Measured properties

SiC ((100) face, β, 100 g load, polished, parallel to face) | experimental | Knoop hardness 2670 kgf/mm²
InI (base-centered orthorhombic) | experimental | Knoop hardness 27 kgf/mm²
Al23O27N5 (Fd-3m, ceramic, γ, cubic spinel) | experimental | Knoop hardness 1850 kgf/mm²
C (diamond, synthetic diamond) | experimental | Knoop hardness 5000 kgf/mm²